Task: give the experimental result for C60 (fcc fullerite).
Answer: transverse speed of sound 2.1 km/s

Q: What transverse speed of sound has been measured for Mg?
A: 3.1 km/s.

Task: give the experimental result for CaO (Fm-3m, rock salt, Hill average from single-crystal constants, 298 K).
Answer: transverse speed of sound 4.9 km/s

Q: What transverse speed of sound has been measured for CaMgSi2O6 (diopside, displacement along [001], along [110])?
A: 4.3 km/s.

Task: give the experimental result for Fe3Al2Si3O12 (Ia-3d, almandine, Voigt-Reuss-Hill average, 298 K).
Answer: transverse speed of sound 4.7 km/s

Q: What transverse speed of sound has been measured for CaMg(CO3)2 (dolomite)?
A: 4.3 km/s.

Task: give the experimental result for LiNbO3 (fast shear wave, along a).
Answer: transverse speed of sound 4.8 km/s

Q: What transverse speed of sound has been measured for H2O (polycrystal, ice I, ice frozen slowly in brass tube, 0.81 kHz, 258 to 268 K)?
A: 1.9 km/s.

Task: give the experimental result for Na0.7WO3 (cubic, Hill average of measured adiabatic single-crystal elastic constants, 436 K).
Answer: transverse speed of sound 3.9 km/s

Task: give the experimental result for NaI (polarized along [1-10], along [110], 293 K).
Answer: transverse speed of sound 1.7 km/s

Q: What transverse speed of sound has been measured for Fe2SiO4 (Pnma, fayalite (olivine))?
A: 3.5 km/s.

Q: What transverse speed of sound has been measured for BaF2 (along [100], 298 K)?
A: 2.2 km/s.

Q: What transverse speed of sound has been measured for CdF2 (Fm-3m, fluorite, Hill average of single-crystal constants, 295 K)?
A: 2.3 km/s.

Q: What transverse speed of sound has been measured for Si?
A: 5.3 km/s.

Q: What transverse speed of sound has been measured for H2O (P63/mmc, ice Ih, 223.15 K)?
A: 2.1 km/s.

Q: What transverse speed of sound has been measured for CsI (along [111], 293 K)?
A: 1.3 km/s.